Reported measurements

Cs2PrF6 (hexagonal) | experimental | unit cell a = 7.14 Å, c = 4.09 Å
SrBi2Ta1.85W0.15O9 (ceramic, sintered at 1100 C) | experimental | unit cell a = 5.508 Å, b = 5.498 Å, c = 25.035 Å
In2S3 (I41/amd, β, tetragonal) | experimental | unit cell c = 32.32 Å
Ti5O9 (triclinic, 298 K) | experimental | unit cell b = 7.12 Å